Experimental results

BaBr2 | measured | heat of fusion 31.4 kJ/mol
Co2Si | measured | heat of fusion 69.04 kJ/mol